CdSe (hexagonal, direct, 300 K) was studied experimentally, and its band gap equals 1.75 eV.